Researchers measured Al2O3 (ruby, Cr-doped laser crystal) and found that its melting point is 2040 °C.
When PuF3 (hexagonal) is measured, the melting point is 1425 °C.
Researchers measured (NPBr2)4 and found that its melting point is 202 °C.
Researchers measured ZrO2 and found that its melting point is 2660 °C.
When VOCl3 is measured, the melting point is -78.9 °C.
Researchers measured UIr2 (incongruent, approximate) and found that its melting point is 1850 °C.
When TiSi2 is measured, the melting point is 1540 °C.
Researchers measured LiHg2 (incongruent) and found that its melting point is 339 °C.
When ZrRu is measured, the melting point is 2130 °C.
Researchers measured CeZn (congruent) and found that its melting point is 825 °C.
Researchers measured Ca2SiO4 and found that its melting point is 2130 °C.
Researchers measured SnSe (congruent, approximate) and found that its melting point is 871 °C.
When TiB2 (hexagonal) is measured, the melting point is 3197 °C.
When SbCl3 is measured, the melting point is 73 °C.
When LiNO3 (R-3c) is measured, the melting point is 252 °C.
When LaMnO3 (approximate value) is measured, the melting point is 1880 °C.